Experimental results

Experiments find that PbO (massicot, 298 K) has a heat capacity of 45.8 J/(mol K).

Experiment gives Ca10(PO4)6(OH)2 (hydroxyapatite, 298 K) a heat capacity of 770.15 J/(mol K).

Experiment gives S (orthorhombic, 298 K) a heat capacity of 22.59 J/(mol K).

Experiment gives Zr (mean value, about room temperature to 100 C) a heat capacity of 25.2 J/(mol K).